formula	density (measured) [g/cm³]
Pd0.4725Cu0.5275 (composition converted from weight percent)	10.6
YOF (R-3m, powder, rhombohedral, X-ray density)	5.23
Cu2Se (P2221, orthorhombic, phase coexisting with AgCuSe in Ag0.4Cu1.6Se crystal, 293 K)	6.93
PdH0.66 (approximate value)	10.8
K (specific gravity, water at 0 C = 1)	0.865
KBF4 (293 K)	2.559
Al2O3 (corundum, sapphire, natural and synthetic, specific gravity)	4
CaB2O4 (IV, high-pressure form)	3.426
Np (γ, bcc, high-temperature phase)	18
Ti2SC (polycrystal, spark plasma sintered)	4.6
Al2SiO5 (P-1, kyanite, 298 K)	3.674
CH (amorphous, film, diamondlike carbon, a-C:H, H/C 1.0, single ion beam CH4)	1.8
AmH2 (Fm-3m, fluorite)	10.64
Ca0.86Na0.14FFeAs (P4/nmm, ZrCuSiAs type)	4.82
Ir0.25Pt0.75	21.7
AlF3 (R32, hexagonal, calculated from unit cell)	3.197
AgCl (273 K)	5.505
Ni(BrO3)2(H2O)6 (cubic)	2.575
Pb (fcc, 293 K)	11.35
U0.8Pu0.2N (theoretical density)	14.32
Li3Sb (P63/mmc, α, from unit cell)	2.98
Al (wrought metal)	2.71
CuF2	4.85
NaFeO2 (Pna21, β, orthorhombic, calculated from X-ray cell)	3.36